## SiC (R3m, 15R, acceptor, first hexagonal site, for Ga)
Measured results
defect level above the valence band: 282 meV

## GaAs (acceptor, B on As site, 0/- transition, for B)
Measured results
defect level above the valence band: 78 meV

## GaAs (acceptor, one of two Cu levels listed, for Cu)
Measured results
defect level above the valence band: 470 meV

## ZnSe (acceptor, for Ag)
Measured results
defect level above the valence band: 431 meV